Q: What thermal conductivity has been measured for Zr5Si3 (293 K)?
A: 12.142 W/(m K).

Q: What thermal conductivity has been measured for Cu0.804Zn0.196 (20 wt% Zn, 293 K)?
A: 142 W/(m K).

Task: give the experimental result for Fe0.8786Si0.1214 (6.5 wt% Si silicon steel, 304 K).
Answer: thermal conductivity 18.9 W/(m K)

Q: What thermal conductivity has been measured for BeO (ceramic, nominally 99.5% pure, 373 K)?
A: 201 W/(m K).

Task: give the experimental result for MoSi2 (293 K).
Answer: thermal conductivity 62.8 W/(m K)

Q: What thermal conductivity has been measured for Al (commercial-purity 1060 aluminium)?
A: 217.7 W/(m K).

Task: give the experimental result for (GeTe)0.95(Bi2Te3)0.05 (p-type, 773 K).
Answer: thermal conductivity 1.85 W/(m K)

Task: give the experimental result for Pt (fcc, 293 K).
Answer: thermal conductivity 69.5 W/(m K)

Q: What thermal conductivity has been measured for Mo (solid at melting point, 2880 K)?
A: 87 W/(m K).

Q: What thermal conductivity has been measured for SiC (ceramic, beta, sintered with B and C, near full density, 298 K)?
A: 114 W/(m K).

Q: What thermal conductivity has been measured for Al2O3 (ceramic, sintered, 2% porosity, 300 K)?
A: 36 W/(m K).

Task: give the experimental result for (MgCoNiCuZnSb)0.166667O (Fm-3m, film, rock salt).
Answer: thermal conductivity 1.4 W/(m K)

Q: What thermal conductivity has been measured for Mn (highest-purity specimen, 300 K)?
A: 8 W/(m K).

Q: What thermal conductivity has been measured for Al2O3 (ceramic, 99.5% Al2O3, density 3.8 g/cm3, 323 K)?
A: 25.1 W/(m K).

Task: give the experimental result for C (amorphous, 100 K).
Answer: thermal conductivity 0.658 W/(m K)

Task: give the experimental result for SiO2 (quartz).
Answer: thermal conductivity 8.5 W/(m K)

Task: give the experimental result for Al6Si2O13 (mullite, 373 K).
Answer: thermal conductivity 6.1 W/(m K)

Task: give the experimental result for Al2O3 (α, 293 K).
Answer: thermal conductivity 29.3 W/(m K)

Task: give the experimental result for Ag (approximate, near room temperature, 298 K).
Answer: thermal conductivity 406 W/(m K)

Q: What thermal conductivity has been measured for GdCa4O(BO3)3 (along Z (dielectric axis), 289 K)?
A: 2.401 W/(m K).

Q: What thermal conductivity has been measured for SiO2 (amorphous, 298 K)?
A: 1.35 W/(m K).

Q: What thermal conductivity has been measured for Al?
A: 222 W/(m K).

Q: What thermal conductivity has been measured for SiC (pure, 500 K)?
A: 240 W/(m K).

Q: What thermal conductivity has been measured for Co (1500 K)?
A: 42.5 W/(m K).

Q: What thermal conductivity has been measured for (BiS)1.2(TiS2)2 (polycrystal, lattice part, in-plane direction of sintered sample, in the basal plane, 770 K)?
A: 0.3 W/(m K).

Q: What thermal conductivity has been measured for Pt?
A: 68.6 W/(m K).

Q: What thermal conductivity has been measured for Ta2Be17 (hexagonal, 1755 K)?
A: 37.6 W/(m K).

Task: give the experimental result for AgCl (fcc, 196 K).
Answer: thermal conductivity 1.4823 W/(m K)

Task: give the experimental result for Sn (200 K).
Answer: thermal conductivity 73.4 W/(m K)

Q: What thermal conductivity has been measured for TiC (298 K)?
A: 30.3 W/(m K).

Task: give the experimental result for Ti2AlC0.5N0.5 (211 MAX phase, 298 K).
Answer: thermal conductivity 29.3 W/(m K)

Task: give the experimental result for InSb (zincblende, 298 K).
Answer: thermal conductivity 18 W/(m K)